Laboratory data

- Ag ((111) face): work function (experimental) 4.72 eV
- Pt (Fm-3m, fcc): work function (experimental) 5.48 eV
- W ((111) face, bcc, mean of 11 values): work function (experimental) 4.49 eV
- Sr: work function (experimental) 2.7 eV
- PrB6 (Richardson constant about 300 A/cm2K2): work function (experimental) 3.46 eV
- Re (Richardson value): work function (experimental) 4.7 eV
- CuGaSe2 (film, polycrystalline, UHV-clean surface, in the dark): work function (experimental) 5.53 eV
- Cu2O (cuprite): work function (experimental) 5.2 eV
- HfN: work function (experimental) 3.7 eV
- Cu: work function (experimental) 4.63 eV
- Th (W0 in W = W0 + alpha T, extrapolated to 0 K): work function (experimental) 3.4 eV
- Ir (polycrystal, Richardson plot value, fitted with A): work function (experimental) 5.27 eV